RbPbPSe4 exhibits a band gap of 2.07 eV. The band gap in AgGaSe2 amounts to about 1.8 eV. AgCd2GaSe4 is a semiconductor whose band gap is 1.7 eV. Another example is Cs2MgGe3Se8, with a band gap of about 2.04 eV.